{"formula": "Ce2O3 (298 K)", "source": "experimental", "formation enthalpy [kJ/mol]": -1796.2}
{"formula": "AgCd3 (298 K)", "source": "experimental", "formation enthalpy [kJ/mol]": -20}
{"formula": "FeCl2(NH3)10 (298 K)", "source": "experimental", "formation enthalpy [kJ/mol]": -1292.4}
{"formula": "Fe2O3(H2O) (298 K)", "source": "experimental", "formation enthalpy [kJ/mol]": -1118.8}
{"formula": "MgH2 (P42/mnm, rutile)", "source": "experimental", "formation enthalpy [kJ/mol]": -75.3}
{"formula": "Cr3C2 (298 K)", "source": "experimental", "formation enthalpy [kJ/mol]": -85.1}
{"formula": "Al2O3 (gamma)", "source": "experimental", "formation enthalpy [kJ/mol]": -1656.9}
{"formula": "N2H5ClO4 (solid)", "source": "experimental", "formation enthalpy [kJ/mol]": -177}
{"formula": "Mn3C (α, 298 K)", "source": "experimental", "formation enthalpy [kJ/mol]": -15.06}
{"formula": "PbO (298 K)", "source": "experimental", "formation enthalpy [kJ/mol]": -219.2}
{"formula": "BeSO4(H2O)2 (298 K)", "source": "experimental", "formation enthalpy [kJ/mol]": -1817.5}
{"formula": "UO2(OH)2 (β, 298.15 K)", "source": "experimental", "formation enthalpy [kJ/mol]": -1533.8}